## Gd3Br(SiS4)2 (calculated from X-ray cell)
Lab-measured results
density: 4.632 g/cm³

## Rh3Pb2S2 (rhombohedral, directly measured)
Lab-measured results
density: 10.01 g/cm³

## Bi (293 K)
Lab-measured results
density: 9.8 g/cm³

## ZrSiO4 (I41/amd, zircon, printed as specific gravity)
Lab-measured results
density: 4.68 g/cm³